Experimental results

## Ca (800 K)
Measured results
thermal conductivity: 161 W/(m K)

## SiO2 (quartz, in the basal plane, 255.4 K)
Measured results
thermal conductivity: 7.4 W/(m K)

## Pd (100 K)
Measured results
thermal conductivity: 80 W/(m K)

## TiC (Fm-3m, NaCl type)
Measured results
thermal conductivity: 17 W/(m K)

## BeAl2O4 (alexandrite, Cr-doped laser rod material)
Measured results
thermal conductivity: 23 W/(m K)

## B (rhombic, 298 K)
Measured results
thermal conductivity: 27 W/(m K)

## Ni (298 K)
Measured results
thermal conductivity: 92 W/(m K)

## Y3Al5O12 (ceramic, 1.1% Nd-doped, transparent ceramic, 293 K)
Measured results
thermal conductivity: 10 W/(m K)